Reported measurements

| compound | breakdown field [MV/cm], measured |
|---|---|
| Si3N4 (amorphous, film, CVD from SiH4 and NH3, 835 C boat temperature) | 9.5 |
| ZrO2 (ceramic, approximate value) | 0.05 |
| Al2O3 (R-3c, ceramic, corundum, sintered corundum, 293 K) | 0.15 |
| BeO (ceramic, commercial substrate, 50 Hz) | 0.1 |
| SiC (3C) | 1.3 |
| BeO (ceramic, 99.5 wt% pure) | 0.12 |
| Ca5(PO4)3(OH) (film, hydroxyapatite, dc, pulsed laser deposited, annealed at 823 K, 300 K) | 0.01 |